Values from experiment

When PbTiO3 (tetragonal) is measured, the piezoelectric coefficient e15 is 4.4 C/m².
Researchers measured BaTiO3 (ceramic, poled ceramic, poling along axis 3) and found that its piezoelectric coefficient e15 is 11.4 C/m².
When LiTaO3 (298 K) is measured, the piezoelectric coefficient e15 is 2.58 C/m².
When AlN (hexagonal, extracted by fitting measured SAW data) is measured, the piezoelectric coefficient e15 is -0.16 C/m².
Researchers measured ZnO (hexagonal, class 6mm) and found that its piezoelectric coefficient e15 is -0.59 C/m².
When BaTiO3 (ceramic, perovskite, poled ceramic, sample II, derived from measured d and compliances, 298 K) is measured, the piezoelectric coefficient e15 is 11.4 C/m².
When KNbO3 (orthorhombic perovskite, polar axis c, 295 K) is measured, the piezoelectric coefficient e15 is 5.16 C/m².
Researchers measured BaTiO3 (ceramic, poled, transversely isotropic) and found that its piezoelectric coefficient e15 is 11.6 C/m².